LaZnAsO
Band gap: 1.5 eV

HgO
Band gap: 2.2 eV